Laboratory data

Q: What heat capacity has been measured for HfC (298 K)?
A: 34.43 J/(mol K).

Task: give the experimental result for ZrI3 (298 K).
Answer: heat capacity 103.9 J/(mol K)

Task: give the experimental result for CaCO3 (R-3c, calcite, fine, 98.66% pure, contains water, 296.5 K).
Answer: heat capacity 82.85 J/(mol K)

Task: give the experimental result for Be2C.
Answer: heat capacity 41.97 J/(mol K)

Task: give the experimental result for BeO (298 K).
Answer: heat capacity 25.2 J/(mol K)

Task: give the experimental result for Np.
Answer: heat capacity 29.4 J/(mol K)

Q: What heat capacity has been measured for B (273 to 373 K)?
A: 13.9 J/(mol K).

Q: What heat capacity has been measured for RbI?
A: 53 J/(mol K).

Q: What heat capacity has been measured for P (red IV, 298 K)?
A: 21.26 J/(mol K).

Q: What heat capacity has been measured for Ag2S (powder, described as amorphous powder, 288 to 373 K)?
A: 83.4 J/(mol K).

Task: give the experimental result for Mg (99.8% purity, 298 K).
Answer: heat capacity 25.4 J/(mol K)

Task: give the experimental result for LiCl (300 K).
Answer: heat capacity 48.1 J/(mol K)